Experiments find that Al2O3 (ceramic, typical structural ceramic) has a thermal conductivity of 30 W/(m K). Experiment gives Ni (fcc, 373 K) a thermal conductivity of 82.9 W/(m K). Experiments find that Ag (298 K) has a thermal conductivity of 415 W/(m K). Experiments find that Nb (293 K) has a thermal conductivity of 50.23 W/(m K).